{"formula": "Nd0.5Na0.5TiO3 (ceramic, at microwave frequency)", "source": "lab-measured", "static permittivity": 98}
{"formula": "La4Mg3W3O18 (ceramic, A-site-deficient perovskite, orthorhombic, at microwave frequency)", "source": "lab-measured", "static permittivity": 24}
{"formula": "SrTiO3 (ceramic, at 2 GHz)", "source": "lab-measured", "static permittivity": 255}
{"formula": "TlCl (at 1 MHz)", "source": "lab-measured", "static permittivity": 32}
{"formula": "Ca0.8Sm0.1333TiO3 (ceramic, at microwave frequency)", "source": "lab-measured", "static permittivity": 119}
{"formula": "Nd2O3 (film, single-crystal thin film)", "source": "lab-measured", "static permittivity": 14}
{"formula": "LiH (Fm-3m, NaCl type)", "source": "lab-measured", "static permittivity": 12}
{"formula": "SiC (6H)", "source": "lab-measured", "static permittivity": 9.7}
{"formula": "(Pb0.94Sr0.06)(Ti0.47Zr0.53)O3 (ceramic, poled, perpendicular to poling axis, constant stress (free))", "source": "lab-measured", "static permittivity": 1480}
{"formula": "Ca0.7La0.3Ti0.7Al0.3O3 (ceramic, at microwave frequency)", "source": "lab-measured", "static permittivity": 44}
{"formula": "Pb0.95Sr0.05(Zr0.52Ti0.44Ni0.04)O3 (ceramic, poled, eps33 at constant stress)", "source": "lab-measured", "static permittivity": 1000}
{"formula": "MgCo3Nb2O9 (ceramic, ordered corundum-type, at microwave frequencies)", "source": "lab-measured", "static permittivity": 15}